| formula | magnetic order, lab-measured |
|---|---|
| UN (Fm-3m, NaCl type) | antiferromagnetic |
| K2Mn0.977Fe0.023F4 | antiferromagnetic |
| NiO (fcc Ni lattice) | antiferromagnetic |
| ZnFe2O4 (spinel, at low temperature) | antiferromagnetic |
| RbAg2Fe(VO4)2 (P-3, 120° spin structure in ab plane) | antiferromagnetic |
| TbIr2Si2 (I4/mmm, ThCr2Si2 type) | antiferromagnetic |
| Mn1.8Zn0.8Sn0.4O4 (I41/amd, hausmannite type) | ferrimagnetic |
| Ca2FeMnO5 (brownmillerite, G-type) | antiferromagnetic |
| TbCo1.92B2 | antiferromagnetic |
| RbMnBr3 (P63/mmc, CsNiCl3 type, spiral in basal plane, antiferromagnetic along c) | antiferromagnetic |
| Cr (modulated by long-period spin density wave) | antiferromagnetic |
| Cu2MnAl (atomically ordered (superlattice) state) | ferromagnetic |
| Ni50Mn25Sb25 (Fm-3m, L2_1) | ferromagnetic |
| La0.7Pb0.3MnO3 | ferromagnetic |
| Eu0.5Ca0.5Fe2As2 (I4/mmm, ThCr2Si2 type, Eu2+ moments, for Eu) | antiferromagnetic |
| Ba3Co1.5Fe24.5O41 (Z-type hexagonal ferrite) | ferrimagnetic |